Laboratory data

compound & method & cohesive energy [kJ/mol] \\
\hline
Ge & experiment & 377 \\
In (heat of sublimation) & experiment & 240.8 \\
LiF (enthalpy of atomization at 25 C, 298 K) & experiment & 849 \\
Kr (fcc, 0 K) & experiment & 11.4 \\